Reported measurements

Experiments find that KBr (Fm-3m, polycrystal, NaCl structure, derived from elastic constants and density, VRH average) has a longitudinal speed of sound of 3.032 km/s.
Experiments find that Mg1.6Fe0.4Si2O6 (orthopyroxene) has a longitudinal speed of sound of 7.8 km/s.
Experiments find that TlInSe2 (tetragonal, along [100], 293 K) has a longitudinal speed of sound of 2.48 km/s.
Experiment gives MgSiO3 (orthorhombic perovskite, isotropic aggregate, Hill average from single-crystal moduli, 298 K) a longitudinal speed of sound of 10.94 km/s.
Experiments find that Si3N4 (ceramic, average over several tests) has a longitudinal speed of sound of 10.9 km/s.
Experiment gives SiO2 (α-quartz, along [110]) a longitudinal speed of sound of 5.84 km/s.
Experiments find that MgO (293 K) has a longitudinal speed of sound of 9.32 km/s.
Experiments find that Pb5Ge3O11 (along [100]) has a longitudinal speed of sound of 3.01 km/s.
Experiment gives SiO2 a longitudinal speed of sound of 6.09 km/s.
Experiments find that MgAl2O4 (spinel, along [110], 298 K) has a longitudinal speed of sound of 10 km/s.
Experiment gives Y3Fe5O12 (Ia-3d, garnet, Hill average of single-crystal elastic constants, 293 K) a longitudinal speed of sound of 7.193 km/s.
Experiment gives Nb a longitudinal speed of sound of 5.03 km/s.
Experiment gives Hg2Cl2 (tetragonal, isotropic Hill average from single-crystal elastic constants, 298 K) a longitudinal speed of sound of 2.043 km/s.
Experiment gives MgSiO3 (orthorhombic, Hill average from single-crystal elastic constants, 298 K) a longitudinal speed of sound of 8.078 km/s.
Experiments find that NH4Cl (Pm-3m, CsCl type, hypersonic, at 22.762 GHz, along [110], 297 K) has a longitudinal speed of sound of 4.712 km/s.
Experiment gives Sn (approximate) a longitudinal speed of sound of 3.3 km/s.